For Cs2TiI6, Eg = 1.02 eV. What is the energy gap of Cs3Sb? It is 1.6 eV.